Values from experiment

Researchers measured MnO (298 K) and found that its standard entropy is 59.12 J/(mol K).